{"formula": "Na6.91Ag1.09Ge4Se10 (monoclinic)", "source": "lab-measured", "monoclinic angle β [°]": 105.54}
{"formula": "K6Ge2Se6", "source": "lab-measured", "monoclinic angle β [°]": 116.76}
{"formula": "Al4Si4O10(OH)8 (dickite 2M1)", "source": "lab-measured", "monoclinic angle β [°]": 103.5}
{"formula": "Gd12Br17C6", "source": "lab-measured", "monoclinic angle β [°]": 90.22}